Reported measurements

As measured, CsBr (Pm-3m, CsCl structure, 298 K) is found to have a zone-centre TO phonon of 77 cm⁻¹.
As measured, NaCl (Fm-3m, film, NaCl structure, 200 K) is found to have a zone-centre TO phonon of 172 cm⁻¹.
LiI (Fm-3m, NaCl structure) was studied experimentally, and its zone-centre TO phonon equals 144 cm⁻¹.
As measured, CdSe (P63mc, wurtzite, A1 (E parallel to c)) is found to have a zone-centre TO phonon of 166 cm⁻¹.